Experimental results

Experiments find that Ag2MoO4 (Fd-3m, spinel type) has a unit cell of a = 9.313 Å.